composition	diffusion coefficient (experimental) [cm²/s]
Al0.43Ni0.085Fe0.485 (bcc, main ternary interdiffusion coefficient, Fe solvent-fixed frame, for Al, 1277 K)	1.64e-10
Cu2O (oxygen pressure 0.26 atm, for O, 1353 K)	2.7e-09